Laboratory data

## SiO2 (amorphous, at 63.58 nm, glass)
Lab-measured results
extinction coefficient: 0.61